- Fe3C (α, 298 K): formation enthalpy (experimental) 5.8 kcal/mol
- Ni2Si (orthorhombic, 298 K): formation enthalpy (experimental) -34.1 kcal/mol
- PbO (yellow, 298 K): formation enthalpy (experimental) -50.86 kcal/mol
- RbAl(SO4)2(H2O)2 (298 K): formation enthalpy (experimental) -722 kcal/mol
- Bi2O3 (bismite): formation enthalpy (experimental) -137.4 kcal/mol
- NbGe2 (298 K): formation enthalpy (experimental) -20.8 kcal/mol
- Ta2Si (298 K): formation enthalpy (experimental) -30 kcal/mol
- Mg2SiO4 (298 K): formation enthalpy (experimental) -520.53 kcal/mol